Measured properties

SrF2 (Fm-3m, fluorite, F1u mode) | measured | zone-centre TO phonon 217 cm⁻¹
GaN (P63mc, wurtzite, A1, approximate, 298 K) | measured | zone-centre TO phonon 533 cm⁻¹
CuCl (γ) | measured | zone-centre TO phonon 165 cm⁻¹
CdS0.015Se0.985 (A1, lower of two modes, along c) | measured | zone-centre TO phonon 167 cm⁻¹
MgO | measured | zone-centre TO phonon 400 cm⁻¹
Si | measured | zone-centre TO phonon 519 cm⁻¹
YbTe (Fm-3m) | measured | zone-centre TO phonon 98 cm⁻¹
TlCl (298 K) | measured | zone-centre TO phonon 63.7 cm⁻¹
GaP (zincblende, k = 0) | measured | zone-centre TO phonon 365 cm⁻¹
NaI (Fm-3m, film, NaCl structure, 200 K) | measured | zone-centre TO phonon 118.5 cm⁻¹
MgO (900 K) | measured | zone-centre TO phonon 383 cm⁻¹
EuS (300 K) | measured | zone-centre TO phonon 178 cm⁻¹